{"formula": "LaN (calorimetric)", "source": "experimental", "Debye temperature [K]": 300}
{"formula": "C (Fd-3m, diamond, calorimetric, 300 K)", "source": "experimental", "Debye temperature [K]": 1850}
{"formula": "Kr (fcc, determined at low temperature)", "source": "experimental", "Debye temperature [K]": 73}
{"formula": "Y2.9Ce0.1Fe5O12 (Fe at octahedral 16a site only)", "source": "experimental", "Debye temperature [K]": 353}
{"formula": "Nb (from specific heat at T near half the Debye temperature, calorimetric)", "source": "experimental", "Debye temperature [K]": 265}
{"formula": "Gd (elastic)", "source": "experimental", "Debye temperature [K]": 181.5}
{"formula": "V (limit T to 0 K, calorimetric)", "source": "experimental", "Debye temperature [K]": 399}
{"formula": "Re (P63/mmc, hcp, from specific heat between θ/2 and θ, calorimetric)", "source": "experimental", "Debye temperature [K]": 275}
{"formula": "Bi1.6Pb0.4Sr1.6Ba0.4Ca2Cu3O10 (ceramic, Bi-2223, approximate single-Debye fit over 120-230 K, oxygen content assumed, calorimetric, 120 to 230 K)", "source": "experimental", "Debye temperature [K]": 510}
{"formula": "Ni (low temperature limit)", "source": "experimental", "Debye temperature [K]": 450}
{"formula": "C (Fd-3m, diamond, from heat capacity at T near half the Debye temperature, calorimetric)", "source": "experimental", "Debye temperature [K]": 2050}
{"formula": "KI (Fm-3m, NaCl type, from X-ray Debye-Waller factors, diffraction)", "source": "experimental", "Debye temperature [K]": 118}